| Material | Eg (eV) |
|---|---|
| Bi3Te | 0 |
| Bi2O2(OH)(NO3) | 3.24 |